Some typical values of the forbidden gap are 1.55 eV for CdSiAs₂ and 0.68 eV for GaAs0.25Sb0.75.